Measured properties

Experiments find that Pr4Si3S12 (rhombohedral, hexagonal setting) has a unit cell of a = 19.11 Å, c = 7.93 Å.

Experiments find that HfRh (Pm-3m, CsCl type) has a unit cell of a = 3.227 Å.

Experiment gives MgAlB14 (orthorhombic) a unit cell of a = 10.313 Å, b = 8.115 Å, c = 5.848 Å.

Experiment gives CdGa2S4 (I-4, defect chalcopyrite, 298 K) a unit cell of a = 5.577 Å, c = 10.08 Å.

Experiments find that Y(OH)2Cl (2s orthorhombic Ln(OH)2Cl type) has a unit cell of b = 3.62 Å.

Experiments find that OsAsS (arsenopyrite type, 298 K) has a unit cell of a = 5.964 Å.

Experiment gives Zn3In2S6 a unit cell of a = 3.85 Å, c = 18.7 Å.

Experiments find that EuGd2S4 (I-43d, Th3P4 type) has a unit cell of a = 8.512 Å.

Experiment gives Pd (fcc, 293 K) a unit cell of a = 3.882 Å.

Experiment gives Am (β, cF4, phase stable above 605 C) a unit cell of a = 4.894 Å.

Experiment gives TiBr4 (cP40) a unit cell of a = 11.3 Å.

Experiment gives BaFe2Ru4O11 (P63/mmc) a unit cell of a = 5.867 Å, c = 13.489 Å.